Values from experiment

| compound | density [g/cm³], measured |
|---|---|
| Mg3Cr2(SiO4)3 (Ia-3d, knorringite) | 3.86 |
| KYbO2 (R-3m, α-NaFeO2 type) | 6.61 |
| NbV2O5F (P42/mnm, rutile, X-ray density) | 4.95 |
| ZnGa2Te4 | 5.67 |
| MnAl2O4 (Fd-3m, spinel, calculated from cell) | 4.077 |
| FeS2 (Pnnm, marcasite) | 4.85 |
| IrSbTe (pyrite-type derivative, ordered, 298 K) | 11.2 |
| Sc2PbSe4 (orthorhombic, calculated from lattice parameters) | 5.9808 |
| TlPbI3 (Cmcm) | 6.6 |
| Pu (alpha, 298 K) | 19.8 |
| GeO2 (hexagonal, 298 K) | 4.23 |
| Mn(NO3)2(H2O)4 (P21/c, calculated from measured unit cell) | 2.115 |
| Pb (average specific gravity) | 11.34 |
| Gd (given as specific gravity, 293 K) | 7.901 |
| YbF3 | 8.17 |
| FeP2 (Pnnm, loellingite, 298 K) | 5.11 |
| CoSO4(NH3)6 (298 K) | 1.654 |
| (ZrO2)0.98(Y2O3)0.02 (ceramic, tetragonal, hot pressed, 2 mol% Y2O3 overall from mixed powders) | 6.06 |
| Sb2S3 (stibnite) | 4.627 |
| Hg4In2Se3Cl8 (orthorhombic) | 5.469 |
| Au0.850Ni0.150 | 18.3 |
| (ZrO2)0.98(Y2O3)0.02 (ceramic, tetragonal, bulk density of sintered body) | 6.08 |
| LiTaO3 (trigonal, X-ray density, 298 K) | 7.454 |
| Ce (γ, 298 K) | 6.768 |
| Si3N4 (ceramic, hot isostatically pressed, average of commercial grades) | 3.2 |
| Mg0.86Fe0.14SiO3 (enstatite, fully dense reference density) | 3.325 |
| Fe2O3 (R-3c, hematite, from specific gravity) | 5.3 |
| Ti (P63/mmc, hexagonal) | 4.504 |
| ZrBr4 (cubic, 298 K) | 3.98 |
| HgO (specific gravity) | 11.29 |
| CuAl6(PO4)4(OH)8(H2O)4 (P-1, turquoise, calculated from X-ray cell) | 2.88 |
| PbTe (solid at melting point, 1190 K) | 7.69 |